By experiment, one obtains for In (point-contact (transport-like) lambda, free-electron model) an electron–phonon coupling constant of 0.85.
Measurements on Ag0.185Zn0.815 yield an electron–phonon coupling constant of 0.298.